Values from experiment

compound	elastic constant C66 (measured) [GPa]
CaCO3 (R-3c, calcite, 293 K)	46.7
Ga (orthorhombic, adiabatic, 273 K)	39.2
GaN	123
Ga (orthorhombic, 298 K)	40.3
Ti	35
Hf (P63/mmc, hcp, 298 K)	52
YbAgGe (P-62m, ZrNiAl type, 4.2 K)	25
ZnO	44.25
CaSO4(H2O)2	10.44
Ni2SiO4 (olivine, 298 K)	78
Ti0.44Al0.56 (Al-rich TiAl)	77
Mg1.826Fe0.162SiO4 (olivine)	78.8